{"formula": "K2Mg5Si12O30 (mean Si-O distance in the silicate tetrahedra, for Si-O)", "source": "experimental", "bond length [Å]": 1.613}
{"formula": "SiO2 (amorphous, for Si-O, 298 K)", "source": "experimental", "bond length [Å]": 1.608}
{"formula": "NbS2 (CdX2 type, for Nb-S)", "source": "experimental", "bond length [Å]": 2.474}
{"formula": "NaAl3(OH)6(CrO4)2 (average, for Cr-O)", "source": "experimental", "bond length [Å]": 1.69}